OsMo
Band gap: 0 eV

osmium monosilicide (OsSi)
Band gap: 0.34 eV

YOs3B2
Band gap: 0 eV

OsTi
Band gap: 0 eV

LaOs2
Band gap: 0 eV

Cr3Os
Band gap: 0 eV